Task: give the experimental result for TiO2.
Answer: heat of fusion 67 kJ/mol